Mn0.86Fe0.28Ni0.86Ge (5 K) by measurement -> magnetic order ferromagnetic
CsMnF4 (tetragonal) by measurement -> magnetic order ferromagnetic
Er0.11Ho0.89Rh4B4 by measurement -> magnetic order ferromagnetic
LaMnO3 (A-type, ferromagnetic planes coupled antiferromagnetically) by measurement -> magnetic order antiferromagnetic
FeNi (P4/mmm, L1_0) by measurement -> magnetic order ferromagnetic
MoBr3 by measurement -> magnetic order antiferromagnetic
GdAlO3 (orthorhombic) by measurement -> magnetic order antiferromagnetic
Fe0.96Si0.04 by measurement -> magnetic order ferromagnetic
Pr0.67Sr0.33Mn0.94Fe0.06O3 (Pnma, polycrystal, orthorhombic perovskite) by measurement -> magnetic order ferromagnetic
LiFe(SO4)2 (powder, marinite) by measurement -> magnetic order antiferromagnetic
KNiF3 (perovskite, G type) by measurement -> magnetic order antiferromagnetic
Cr2O3 (R-3c, hematite structure, moments along c) by measurement -> magnetic order antiferromagnetic